Task: give the experimental result for CaO (polycrystal, 273 K).
Answer: Poisson's ratio 0.22

Q: What Poisson's ratio has been measured for BN (F-43m, zinc blende, derived from elastic constants, along [100], 300 K)?
A: 0.19.

Task: give the experimental result for Au (polycrystal, commercially pure, 298 K).
Answer: Poisson's ratio 0.42

Task: give the experimental result for KMgF3 (Pm-3m, cubic perovskite, Hill average of single-crystal elastic constants, 293 K).
Answer: Poisson's ratio 0.233

Task: give the experimental result for RbI (polycrystal, 298 K).
Answer: Poisson's ratio 0.31

Task: give the experimental result for Bi0.5Sb1.5Te3 (polycrystal, hot pressed).
Answer: Poisson's ratio 0.28

Task: give the experimental result for Pt (fcc, commercial purity).
Answer: Poisson's ratio 0.38

Q: What Poisson's ratio has been measured for Al6Si2O13 (mullite)?
A: 0.238.

Task: give the experimental result for Pd (Fm-3m, polycrystal, fcc, derived from measured elastic moduli).
Answer: Poisson's ratio 0.39

Task: give the experimental result for BeO.
Answer: Poisson's ratio 0.23

Q: What Poisson's ratio has been measured for PbF2 (Fm-3m, β)?
A: 0.33.

Q: What Poisson's ratio has been measured for Mg?
A: 0.33.

Q: What Poisson's ratio has been measured for NaAlSi3O8 (albite)?
A: 0.28.

Q: What Poisson's ratio has been measured for Ca?
A: 0.31.

Task: give the experimental result for Ti (high purity).
Answer: Poisson's ratio 0.34

Q: What Poisson's ratio has been measured for Na?
A: 0.34.

Task: give the experimental result for Co (α (hcp)).
Answer: Poisson's ratio 0.32

Task: give the experimental result for SiO2 (amorphous, film, ion-beam sputtered, annealed at 350 C).
Answer: Poisson's ratio 0.17

Task: give the experimental result for SiO2 (amorphous, 293 K).
Answer: Poisson's ratio 0.15

Q: What Poisson's ratio has been measured for Si3N4 (ceramic)?
A: 0.286.

Task: give the experimental result for W (bcc, 298 K).
Answer: Poisson's ratio 0.27

Q: What Poisson's ratio has been measured for Ni (polycrystal, commercially pure, annealed, 298 K)?
A: 0.31.

Q: What Poisson's ratio has been measured for Ag (quasi-isotropic, 298 K)?
A: 0.3701.